According to lab measurements, CaSnO3 (ceramic, sample density 5.08 g/cm3, water absorption 0.57%, 318.7 K) has a thermal conductivity of 0.033 W/(cm K). According to lab measurements, Fe (bcc, 298 K) has a thermal conductivity of 0.8 W/(cm K). According to lab measurements, TiO2 (P42/mnm, rutile, along a, 98 K) has a thermal conductivity of 0.14 W/(cm K). In the laboratory, Ta (at least 99.9% pure, 10 K) shows a thermal conductivity of 1.1 W/(cm K). In the laboratory, Bi (373 K) shows a thermal conductivity of 0.08 W/(cm K). According to lab measurements, Si (pure, 298 K) has a thermal conductivity of 1.5 W/(cm K). In the laboratory, Si (amorphous, 300 K) shows a thermal conductivity of 0.018 W/(cm K). In the laboratory, GaSb (298 K) shows a thermal conductivity of 0.4 W/(cm K). According to lab measurements, GaP0.2As0.8 (polycrystal, Te-, Se- or Si-doped, n = 2-4e18 cm-3, 273 K) has a thermal conductivity of 0.2 W/(cm K). In the laboratory, GaAs (n-type, 300 K) shows a thermal conductivity of 0.44 W/(cm K). According to lab measurements, AlAs0.56Sb0.44 has a thermal conductivity of 0.057 W/(cm K). According to lab measurements, Al2O3 (sapphire, 300 K) has a thermal conductivity of 0.42 W/(cm K). According to lab measurements, Fe (purity at least 99.9%, 300 K) has a thermal conductivity of 0.8 W/(cm K). According to lab measurements, InP (solid at the melting point, 1343 K) has a thermal conductivity of 0.1 W/(cm K). In the laboratory, Si (solid near melting point) shows a thermal conductivity of 0.21 W/(cm K). According to lab measurements, Tb (P63/mmc, hcp, 300 K) has a thermal conductivity of 0.11 W/(cm K). In the laboratory, HgTe shows a thermal conductivity of 0.03 W/(cm K). In the laboratory, MgAl2O4 (spinel, natural ruby spinel, Cr and Fe impurities, 170.46 K) shows a thermal conductivity of 0.47 W/(cm K). According to lab measurements, C (Fd-3m, diamond, type II) has a thermal conductivity of 20 W/(cm K). In the laboratory, Al (highly purified specimen, 300 K) shows a thermal conductivity of 2.4 W/(cm K). According to lab measurements, CaCO3 (at 273 or 293 K, along c) has a thermal conductivity of 0.055 W/(cm K). According to lab measurements, Y3Al5O12 (Nd-doped, 1.4e20 per cm3, 197 K) has a thermal conductivity of 0.22 W/(cm K). In the laboratory, SiC (highly doped) shows a thermal conductivity of 2.5 W/(cm K). In the laboratory, Al2O3 (R-3c, corundum, along a, 318.4 K) shows a thermal conductivity of 0.31 W/(cm K). According to lab measurements, Al2O3 (R-3c, corundum) has a thermal conductivity of 0.29 W/(cm K). According to lab measurements, Pt (at 273 or 293 K) has a thermal conductivity of 0.73 W/(cm K). According to lab measurements, ZnSO4(H2O)7 (0.25 wt% FeSO4·7H2O impurity, first cooling run, 20.5 K) has a thermal conductivity of 0.25 W/(cm K). In the laboratory, TiO2 (500 K) shows a thermal conductivity of 0.059 W/(cm K). According to lab measurements, GaP (lattice part, 298 K) has a thermal conductivity of 1.1 W/(cm K). In the laboratory, Nb (1000 K) shows a thermal conductivity of 0.6 W/(cm K). In the laboratory, Ge (high-purity specimen, 600 K) shows a thermal conductivity of 0.27 W/(cm K). In the laboratory, SiC (P63mc, 6H, 298 K) shows a thermal conductivity of 3.3 W/(cm K).